Reported measurements

compound, source, elastic constant C12 [GPa]
Li2B4O7 (298 K), experimental, 4.6
"ZrC (Fm-3m, rock salt (B1))", experimental, 100
C (diamond), experimental, 130
"Zn (hexagonal, 293 K)", experimental, 34.2
GaAs (300 K), experimental, 53.4
"LiTaO3 (constant field, 298 K)", experimental, 44.1
"CaCO3 (R-3c, calcite)", experimental, 54.2
"PbTe (adiabatic, 298 K)", experimental, 7.7
"Hf (α, adiabatic, 298 K)", experimental, 77.2
K, experimental, 3.41
"Pb (Fm-3m, fcc)", experimental, 39.2
"Pd (adiabatic, 300 K)", experimental, 176.1
"Mg (P63/mmc, hcp, 298 K)", experimental, 26
"Y (P63/mmc, hcp, adiabatic, 300 K)", experimental, 28.5
"NaF (Fm-3m, NaCl type, 300 K)", experimental, 23.8
La3Ga5SiO14 (langasite), experimental, 104.75
"Mg (hexagonal, 298 K)", experimental, 25.7
"Er (hexagonal, 298 K)", experimental, 30.5
"KI (Fm-3m, NaCl type, 298 K)", experimental, 4.5
"LiCl (Fm-3m, rock salt)", experimental, 22.6
"BaTiO3 (ceramic, poled ceramic, poling axis = 3)", experimental, 65.3
HgS (cinnabar), experimental, 7.02
TeO2, experimental, 48.6
"AgCl (Fm-3m, NaCl type, 298 K)", experimental, 36.2
"ZnTe (F-43m, zinc blende)", experimental, 40.9
"LiBr (Fm-3m, NaCl type, 300 K)", experimental, 18.9
"FeSiO3 (ferrosilite, 298 K)", experimental, 84
"SiO2 (amorphous, fused silica, 298 K)", experimental, 16.1
UCd11, experimental, 36
"CaMoO4 (powellite, 298 K)", experimental, 65
"MnS (Fm-3m, NaCl structure)", experimental, 74
"InP (cubic, 298 K)", experimental, 58